Laboratory data

- Ca (enthalpy of atomisation): cohesive energy (experimental) 178 kJ/mol
- Li (enthalpy of atomisation at 298.15 K, 298 K): cohesive energy (experimental) 161 kJ/mol
- Tm (heat of sublimation at 298 K, 298 K): cohesive energy (experimental) 232 kJ/mol
- C (atomisation enthalpy at 298.15 K, 298 K): cohesive energy (experimental) 717 kJ/mol
- B (enthalpy of atomisation at 298.15 K, 298 K): cohesive energy (experimental) 563 kJ/mol
- Fe (enthalpy of formation of monatomic gas at 298 K, 298 K): cohesive energy (experimental) 417 kJ/mol
- Li (atomization enthalpy at 298 K, 298 K): cohesive energy (experimental) 161 kJ/mol
- B (standard enthalpy of atomization): cohesive energy (experimental) 565 kJ/mol
- Cu (fcc, 0 K): cohesive energy (experimental) 337 kJ/mol
- Te (atomization enthalpy at 0 K, 0 K): cohesive energy (experimental) 196 kJ/mol
- Cu (standard enthalpy of atomization): cohesive energy (experimental) 341 kJ/mol
- Ba (enthalpy of formation of monatomic gas at 298 K, 298 K): cohesive energy (experimental) 179 kJ/mol
- Pd (enthalpy of atomization): cohesive energy (experimental) 377 kJ/mol
- Sn (standard enthalpy of atomisation at 298 K, 298 K): cohesive energy (experimental) 302 kJ/mol
- CuSO4 (298 K): cohesive energy (experimental) 2390 kJ/mol
- NbC: cohesive energy (experimental) 1570 kJ/mol
- CaSO4 (enthalpy of atomisation at 298.15 K, 298 K): cohesive energy (experimental) 2890 kJ/mol
- Ar (solid, sublimation enthalpy): cohesive energy (experimental) 7.6 kJ/mol
- C (atomisation enthalpy from standard state): cohesive energy (experimental) 717 kJ/mol
- Re (atomization enthalpy at 298 K, 298 K): cohesive energy (experimental) 770 kJ/mol
- BeO (enthalpy of atomisation at 298.15 K, 298 K): cohesive energy (experimental) 1180 kJ/mol
- Fe (standard atomisation enthalpy): cohesive energy (experimental) 418 kJ/mol
- As (sublimation enthalpy at 298 K, 298 K): cohesive energy (experimental) 302 kJ/mol
- Cr (standard enthalpy of atomization, 298 K): cohesive energy (experimental) 397 kJ/mol